Experimental results

Experiment gives InP a heat of fusion of 75 kJ/mol.
Experiment gives Cs (Im-3m, bcc, direct measurement) a heat of fusion of 2.09 kJ/mol.
Experiment gives Au (Fm-3m, fcc) a heat of fusion of 12.76 kJ/mol.
Experiments find that Na has a heat of fusion of 2.63 kJ/mol.
Experiments find that TlCl (cubic) has a heat of fusion of 15.56 kJ/mol.
Experiment gives K2Cr2O7 a heat of fusion of 36 kJ/mol.
Experiments find that PbBr2 has a heat of fusion of 19 kJ/mol.
Experiments find that BeCl2 (α) has a heat of fusion of 8.66 kJ/mol.